ZnLu2S4 (Pnma, olivine type) by measurement -> band gap 3.7 eV